Experimental results

compound & method & resistivity [μΩ cm] \\
\hline
La1.83Sr0.17CuO4 (optimally doped, in the basal plane, 300 K) & experiment & 420 \\
Na (printed as conductivity, 298 K) & experiment & 4.69 \\
Al (75 K) & experiment & 0.2 \\
Ni (bulk metal) & experiment & 7.3 \\
NiTi (martensite) & experiment & 80 \\
In (fct) & experiment & 8.37 \\
Pt0.747Ir0.253 & experiment & 33 \\
MgCu2 (Fd-3m, cubic Laves phase, 293 K) & experiment & 4.8 \\
Fe (high purity, given as conductivity, 300 K) & experiment & 10 \\
Pb (273 K) & experiment & 20.2 \\
La1.8Sr0.2CuO4 (ceramic, sintered, combustion-derived powder, 298 K) & experiment & 1000 \\
SrVO3 (film, perovskite, epitaxial on (100)LaAlO3, grown by PLD, 77 K) & experiment & 3 \\
SrRuO3 (film, approximate, 298 K) & experiment & 200 \\
Sc (along a, 298 K) & experiment & 64.22 \\
Sn (I41/amd, polycrystal, β) & experiment & 11.1 \\
TiB2 (hexagonal) & experiment & 7 \\
NbN0.90 (porous sample, corrected for porosity, 298 K) & experiment & 44.35 \\
NbSi2 (argon-arc melted, 293 K) & experiment & 52 \\
Hf2InC (211 MAX phase, 300 K) & experiment & 55 \\
Os (cph, ideal resistivity, after heating to 1800 K, 273 K) & experiment & 7.88 \\
LaB6 (CaB6 type) & experiment & 15 \\
W (probably heavily worked wire, 293 K) & experiment & 5.5 \\
Nb0.96Cr0.04 & experiment & 19.2 \\
Cu (78.2 K) & experiment & 0.204 \\